Measured properties

formula	unit cell (measured)
CuGd3SnS7 (hexagonal)	a = 9.809 Å